Experiment gives BaO (Fm-3m, rock salt) a formation enthalpy of -133 kcal/mol.
Experiments find that KH (Fm-3m, rock-salt) has a formation enthalpy of -14.45 kcal/mol.
Experiments find that Nb2N (hexagonal) has a formation enthalpy of -61.1 kcal/mol.
Experiment gives Tl2O a formation enthalpy of -42.8 kcal/mol.